Values from experiment

When Nb3Sn (Pm-3n, A15, highest reported, composition may deviate from 3:1) is measured, the superconducting temperature is 18 K.
When NbC (whiskers) is measured, the superconducting temperature is 10.5 K.
When CoSi2 (bulk value) is measured, the superconducting temperature is 1.2 K.
When Tl0.5Pb0.5CaSr2Cu2O7 (approximate maximum value) is measured, the superconducting temperature is 90 K.